Mn (bcc) by measurement -> density 7.47 g/cm³
Pr (α, 293 K) by measurement -> density 6.773 g/cm³
Y0.9La0.1PO4(H2O)2 (churchite) by measurement -> density 3.27 g/cm³
W (bcc, 298 K) by measurement -> density 19.254 g/cm³
Co2C by measurement -> density 7.76 g/cm³
Na2Ga2SnS6 (α, orthorhombic) by measurement -> density 3.052 g/cm³
BaCO3 (Pnma, witherite, from specific gravity) by measurement -> density 4.3 g/cm³
LuSi2 by measurement -> density 7.81 g/cm³
KSb3O5 (P21/c) by measurement -> density 4.84 g/cm³
Mn4Mg(AsO4)2(OH)4(H2O)4 (P21/c, akrochordite, calculated from X-ray cell) by measurement -> density 3.26 g/cm³
Al3Ni by measurement -> density 4 g/cm³
TaSe2 (P63/mmc, 2H) by measurement -> density 8.66 g/cm³
Mg(IO3)2(H2O)4 (monoclinic) by measurement -> density 3.283 g/cm³
NiTe2 (melonite, average value) by measurement -> density 7.35 g/cm³
BeAl2O4 (chrysoberyl, typical natural gem value) by measurement -> density 3.73 g/cm³
MgAl2O4 (spinel) by measurement -> density 3.5 g/cm³
Ta2N (300 K) by measurement -> density 15.46 g/cm³
Cs (solid at the melting point, 299.5 K) by measurement -> density 1.886 g/cm³
Pb4(CO3)2(SO4)(OH)2 (susannite, calculated from X-ray cell) by measurement -> density 6.52 g/cm³
FePO4(H2O)3 (koninckite) by measurement -> density 2.3 g/cm³
Zr5Si3 by measurement -> density 5.82 g/cm³
VI3 (rhombohedral) by measurement -> density 5.21 g/cm³
PbCuAl2(SO4)2(OH)6 (osarizawaite, calculated from unit cell) by measurement -> density 4.114 g/cm³
NH4V(SO4)2(H2O)12 (Pa-3) by measurement -> density 1.683 g/cm³
Ba(La0.5Nb0.5)O3 (perovskite-type) by measurement -> density 6.214 g/cm³
Pb5(AsO3)3Cl (P63/m, finnemanite, calculated from X-ray cell) by measurement -> density 7.3 g/cm³
Pb(AsO3)2 (P312, trigonal) by measurement -> density 6.43 g/cm³
(NH4)2SiF6 (Fm-3m) by measurement -> density 2.011 g/cm³
FeCr2O4 (chromite, spinel, natural mineral, usually contains some Mg and Al) by measurement -> density 5.1 g/cm³
B4C by measurement -> density 2.51 g/cm³
CaAl2Si6O16(H2O)4 (yugawaralite, specific gravity) by measurement -> density 2.25 g/cm³
UB2 (P6/mmm, AlB2 type) by measurement -> density 12.71 g/cm³